Reported measurements

By experiment, one obtains for CsI (Tl-activated, 298 K) a refractive index of 1.8.